Experimental results

composition, source, shear modulus [GPa]
PbS (treated as isotropic solid), measured, 34.3
Pd (293 K), measured, 48.1
Ni (approximate), measured, 77
"Mg1.8Fe0.2SiO4 (olivine, isotropic average, 600 K)", measured, 73.9